For LaPtSi, the band gap is zero.

What is the band gap of InPt3? It has none, as it is a metal.

The band gap of PtTi3 is 0 eV, as it is metallic.

Mo3Pt is a metallic conductor, and has no band gap.

MgPtSi is a metal ($E_g$ = 0 eV).

Platinum diarsenide (PtAs2)'s band gap is approximately 0.5 eV.